Reported measurements

- PbSbO2Cl (nadorite): unit cell (measured) a = 5.6 Å, b = 12.22 Å, c = 5.44 Å
- Er2Co7B3 (P6/mmm, 298 K): unit cell (measured) a = 5.013 Å
- Cr3B4 (Ta3B4 type, orthorhombic): unit cell (measured) a = 2.984 Å, b = 13.02 Å, c = 2.953 Å
- Nb6Sn5 (orthorhombic): unit cell (measured) a = 5.655 Å, b = 9.204 Å, c = 16.814 Å
- UO2 (Fm-3m, CaF2 type): unit cell (measured) a = 5.458 Å
- NaBr: unit cell (measured) a = 6 Å
- Ce2S3 (I-43d, γ, Th3P4-defect structure): unit cell (measured) a = 8.63 Å
- Ba4.78Na1.22Nb9.22Ti0.78O30 (tetragonal, above orthorhombic-tetragonal transition): unit cell (measured) a = 17.65 Å, c = 8.01 Å
- Cu2CdGeS4 (orthorhombic): unit cell (measured) b = 6.555 Å
- Ni50Mn34Fe3In13 (Fm-3m, L21 Heusler austenite, 298 K): unit cell (measured) a = 5.97 Å
- CeSSb (powder, tetragonal, tentative indexing, largely single phase): unit cell (measured) a = 5.86 Å, c = 8.46 Å
- Na3Nd(PO4)2 (orthorhombic): unit cell (measured) a = 15.874 Å, b = 13.952 Å, c = 18.47 Å
- Cd0.5Gd2.3S4 (I-43d, Th3P4 type): unit cell (measured) a = 8.368 Å
- Cu2Ag2Sr6Ge4S16 (cubic): unit cell (measured) a = 14.03 Å
- Sn (α): unit cell (measured) a = 6.489 Å
- Li9.81Sn0.81P2.19S12 (tetragonal, 800 K): unit cell (measured) a = 8.81 Å, c = 12.794 Å
- AgCuS (stromeyerite): unit cell (measured) a = 6.62 Å, b = 7.94 Å, c = 4.06 Å
- UO2 (Fm-3m, fluorite): unit cell (measured) a = 5.471 Å
- MnTe2 (Pa-3, C2 (pyrite type)): unit cell (measured) a = 6.95 Å
- Ba(Fe0.67U0.33)O3 ((NH4)3FeF6 type): unit cell (measured) a = 8.232 Å
- La8(SiO4)6 (apatite): unit cell (measured) a = 9.69 Å, c = 7.17 Å
- Mn (beta): unit cell (measured) a = 6.3 Å
- Ag2Yb3 (P4/mbm, U3Si2 type): unit cell (measured) a = 8.219 Å, c = 4.218 Å
- Mg3N2 (Ia-3, cubic): unit cell (measured) a = 9.97 Å
- La0.6Sr0.4FeO2.962 (powder, rhombohedral, air-quenched from 900 C, hexagonal axes, 298 K): unit cell (measured) a = 5.531 Å, c = 13.465 Å
- NiTiGe (NiTiSi type, 293 K): unit cell (measured) a = 6.244 Å, b = 3.747 Å, c = 7.147 Å
- Ho3Ni7B2 (P63/mmc, 298 K): unit cell (measured) a = 5.051 Å
- YTaO4 (M' (monoclinic)): unit cell (measured) a = 5.26 Å, b = 5.43 Å, c = 5.08 Å
- Bi2MoO6 (γ'): unit cell (measured) a = 15.91 Å, b = 15.8 Å, c = 17.19 Å
- InTe (Fm-3m, powder, NaCl type, metastable, retained from high pressure): unit cell (measured) a = 6.154 Å
- MnFeF5(H2O)2 (inverse weberite, 300 K): unit cell (measured) a = 7.564 Å, b = 10.901 Å, c = 6.732 Å
- K2SrNi(NO2)6 (J2_1 or related): unit cell (measured) a = 10.51 Å